Measured properties

As measured, Si (vacancy mechanism, for B) is found to have a diffusion prefactor D0 of 0.76 cm²/s.
As measured, Si (interstitial Au, dislocated crystals, for Au, 973 to 1373 K) is found to have a diffusion prefactor D0 of 0.00024 cm²/s.
As measured, Cu (for Cu) is found to have a diffusion prefactor D0 of 0.35 cm²/s.
As measured, La0.75Ca0.25CrO3 (polycrystal, perovskite, 50Cr tracer, bulk, in air, for Cr, 1073 to 1273 K) is found to have a diffusion prefactor D0 of 2.04e-10 cm²/s.
In0.12Pb0.88 (polycrystal, for Pb, 468 to 558 K) was studied experimentally, and its diffusion prefactor D0 equals 0.00051 cm²/s.
As measured, SiO2 (amorphous, film, silica glass, for Ar, 917 to 1178 K) is found to have a diffusion prefactor D0 of 0.0001 cm²/s.
As measured, Tl (α, hexagonal, for Tl, along c, 420 to 500 K) is found to have a diffusion prefactor D0 of 0.4 cm²/s.
As measured, Co0.51Al0.49 (Pm-3m, B2, for Co, 1273 to 1573 K) is found to have a diffusion prefactor D0 of 33300 cm²/s.